Laboratory data

compound, source, unit cell
"Cr0.8Nb0.06S (hexagonal Cr1-xS type, inclusion in steel, microprobe composition)", experimental, "a = 3.475 Å, c = 5.865 Å"